Laboratory data

According to lab measurements, MnAl2O4 (Fd-3m, spinel, X-ray density, from cell of artificial compound) has a density of 4 g/cm³.
According to lab measurements, Sn (α) has a density of 5.8 g/cm³.
In the laboratory, Se (grey, hexagonal) shows a density of 4.8 g/cm³.
According to lab measurements, Ag2S has a density of 7 g/cm³.
According to lab measurements, Y1.95Th0.05Si2O7 (yttrialite) has a density of 4 g/cm³.
According to lab measurements, CaC2 (298 K) has a density of 2.2 g/cm³.
According to lab measurements, Ca3Si3O8(OH)2 (P-1, rosenhahnite, X-ray density) has a density of 2.9 g/cm³.
According to lab measurements, HgClBr has a density of 5.7 g/cm³.
According to lab measurements, Cu6GeWS8 (catamarcaite, hexagonal, calculated from X-ray cell) has a density of 4.9 g/cm³.
According to lab measurements, PbCrO4 (crocoite, artificial) has a density of 6.1 g/cm³.
According to lab measurements, PbCuSO4(OH)2 (P21/m, linarite, specific gravity) has a density of 5.3 g/cm³.
According to lab measurements, Pb (chemical lead, commercial purity, 298 K) has a density of 11 g/cm³.
According to lab measurements, Co (Fm-3m, β, fcc, 298 K) has a density of 8.8 g/cm³.
In the laboratory, TlPbI3 shows a density of 6.4 g/cm³.
According to lab measurements, Fe (technically pure) has a density of 7.9 g/cm³.
In the laboratory, CdMoTeO6 (tetragonal, directly measured density) shows a density of 5.6 g/cm³.
According to lab measurements, Cu2ZnSnS4 (I-42m, powder, kesterite, measured density, not X-ray) has a density of 4.5 g/cm³.
In the laboratory, NaNO3 (R-3c, soda-niter) shows a density of 2.2 g/cm³.
In the laboratory, Fe2SiO4 (Pnma, fayalite) shows a density of 4.4 g/cm³.
According to lab measurements, Pt (specific gravity of solid metal) has a density of 21 g/cm³.
According to lab measurements, LiAlO2 (γ, theoretical density) has a density of 2.6 g/cm³.
According to lab measurements, TiB2 (theoretical full density) has a density of 4.5 g/cm³.
In the laboratory, FeSiBe (Γ) shows a density of 5.1 g/cm³.
In the laboratory, Mo (180 K) shows a density of 10 g/cm³.